Cd3Mg (P63/mmc, DO_19) | experimental | superconducting temperature 0.185 K
Bi2.2Sr1.8Ca1.05Cu2.1199Li0.0301O8 | experimental | superconducting temperature 89 K
Nb (bcc) | experimental | superconducting temperature 9.09 K
KBi2 | experimental | superconducting temperature 3.6 K